Values from experiment

Fe0.9888Mn0.0112 | experimental | thermal conductivity 54.8 W/(m K)
Ti (298 K) | experimental | thermal conductivity 20.8 W/(m K)
SiO2 (amorphous, fused silica, 293 K) | experimental | thermal conductivity 1.39 W/(m K)
Bi0.368Sb0.632 (373 K) | experimental | thermal conductivity 9.374 W/(m K)
Ni0.889Cr0.111 (composition converted from weight %, 373.15 K) | experimental | thermal conductivity 18.957 W/(m K)
Ca10Mg2Al4Si9O34(OH)4 (idocrase, 298 K) | experimental | thermal conductivity 2.52 W/(m K)
AlN (commercial packaging insulator) | experimental | thermal conductivity 170 W/(m K)
C (Fd-3m, diamond, type IIa, 150 K) | experimental | thermal conductivity 6000 W/(m K)
Ba (150 K) | experimental | thermal conductivity 21 W/(m K)
MgO (300 K) | experimental | thermal conductivity 55.1 W/(m K)
V (100 K) | experimental | thermal conductivity 36 W/(m K)
Si (n-type, 100 K) | experimental | thermal conductivity 500 W/(m K)